[measured] NaCo2O4 (γ, approximate, Na content 1.0-1.2 by EDX, in the basal plane, 300 K): thermal conductivity = 5 W/(m K)
[measured] Au (293 K): thermal conductivity = 310.5 W/(m K)
[measured] NaCl (natural crystal, poorly grown, optically inhomogeneous, 273 K): thermal conductivity = 6.28 W/(m K)
[measured] CuInSe2 (chalcopyrite): thermal conductivity = 2.9 W/(m K)
[measured] U0.747Mo0.253 (bcc, 298 K): thermal conductivity = 13.8 W/(m K)
[measured] CdTe (150 K): thermal conductivity = 18.4 W/(m K)
[measured] Te (hexagonal, along c, 250 K): thermal conductivity = 4.9 W/(m K)
[measured] Rh (100 K): thermal conductivity = 186.1 W/(m K)
[measured] Cu0.7Zn0.3 (300 K): thermal conductivity = 100 W/(m K)
[measured] SiC (cubic, CVD material, 400 K): thermal conductivity = 121 W/(m K)
[measured] Ag0.03Sn0.97Se (polycrystal, p-type, perpendicular to pressing direction, sample density 5.56 g/cm3, 850 K): thermal conductivity = 0.68 W/(m K)
[measured] Zn (0.2% impurities, 223 K): thermal conductivity = 116 W/(m K)
[measured] WC: thermal conductivity = 197 W/(m K)
[measured] Cs2UO4 (ceramic, corrected to full density from 77-79% dense, 800 K): thermal conductivity = 1.4 W/(m K)
[measured] La2Zr2O7 (Fd-3m, ceramic, pyrochlore, approximate value, 1073 K): thermal conductivity = 1.54 W/(m K)
[measured] Si3N4 (ceramic, cutting-tool ceramic): thermal conductivity = 22 W/(m K)
[measured] CaCO3 (R-3c, calcite, along c, 273 K): thermal conductivity = 5.5 W/(m K)
[measured] W2C (298 K): thermal conductivity = 29 W/(m K)
[measured] Si (1.7e+19 carriers per cm³, lattice part, doped, 298 K): thermal conductivity = 100 W/(m K)
[measured] Ni0.78Cr0.22 (approximate, composition from weight percent, 273 K): thermal conductivity = 12 W/(m K)
[measured] SrO (100 K): thermal conductivity = 40 W/(m K)
[measured] TlCl (311 K): thermal conductivity = 0.795 W/(m K)
[measured] PuO2 (1500 K): thermal conductivity = 2.2 W/(m K)
[measured] C (diamond, 293 K): thermal conductivity = 2000 W/(m K)